Experimental results

[experimental] CdS (283 K): thermal conductivity = 0.16 W/(cm K)
[experimental] Fe (99.998+% pure, 900 K): thermal conductivity = 0.38 W/(cm K)
[experimental] Ir (293 K): thermal conductivity = 1.4 W/(cm K)
[experimental] Fe (at least 99.9% pure, 1200 K): thermal conductivity = 0.282 W/(cm K)
[experimental] Si (n-type, float-zone, high purity, along [111], 1000 K): thermal conductivity = 0.31 W/(cm K)
[experimental] SiC (ceramic, α, hot pressed, 99.35% dense, 1-2 wt% Al, 373 K): thermal conductivity = 0.78 W/(cm K)
[experimental] Cu (high-purity, 1000 K): thermal conductivity = 3.52 W/(cm K)
[experimental] Al (400 K): thermal conductivity = 2.4 W/(cm K)
[experimental] UN (94.5% dense sample, corrected to theoretical density, 1273 K): thermal conductivity = 0.203 W/(cm K)
[experimental] Ag (highly purified specimen, 100 K): thermal conductivity = 4.5 W/(cm K)
[experimental] Mg (purity at least 99.9%, 3 K): thermal conductivity = 3.88 W/(cm K)
[experimental] KNO3 (polycrystal, 353.2 K): thermal conductivity = 0.009 W/(cm K)
[experimental] Na (293 K): thermal conductivity = 1.369 W/(cm K)
[experimental] Mo (293 K): thermal conductivity = 1.463 W/(cm K)
[experimental] Ti (purity at least 99.9%, 8 K): thermal conductivity = 0.115 W/(cm K)
[experimental] C (Fd-3m, polycrystal, diamond, CVD plate, in-plane, natural isotopic composition, 298 K): thermal conductivity = 18.2 W/(cm K)
[experimental] Al2O3 (sapphire, along a): thermal conductivity = 0.42 W/(cm K)
[experimental] Al2O3 (R-3c, ceramic, corundum, 99.9% pure, 15-45 um grains, 293 K): thermal conductivity = 0.39 W/(cm K)
[experimental] Cu (polycrystal, 173 K): thermal conductivity = 4.35 W/(cm K)
[experimental] S (polycrystal, rhombic (α), 273.2 K): thermal conductivity = 0.00287 W/(cm K)
[experimental] Mo (purity at least 99.9%, 8 K): thermal conductivity = 1.17 W/(cm K)
[experimental] Si (high purity, 300 K): thermal conductivity = 1.56 W/(cm K)
[experimental] B4C (ceramic, hot-pressed, density 2.5 g/cm3, 999.2 K): thermal conductivity = 0.15 W/(cm K)
[experimental] Li (bcc): thermal conductivity = 0.818 W/(cm K)
[experimental] InSb (lattice part, 300 K): thermal conductivity = 0.166 W/(cm K)
[experimental] MgO (ceramic, semi-sintered, 3-7% porosity, 1473 to 1673 K): thermal conductivity = 0.06 W/(cm K)
[experimental] TiN (ceramic, 90% dense, nitrogen-deficient, 2205.2 K): thermal conductivity = 0.262 W/(cm K)
[experimental] Nd (polycrystal, provisional value, 298.2 K): thermal conductivity = 0.165 W/(cm K)
[experimental] AlSb (lattice part, 298 K): thermal conductivity = 0.6 W/(cm K)
[experimental] Si (cubic, 300 K): thermal conductivity = 1.3 W/(cm K)
[experimental] W (2000 K): thermal conductivity = 0.991 W/(cm K)
[experimental] Bi (373 K): thermal conductivity = 0.08 W/(cm K)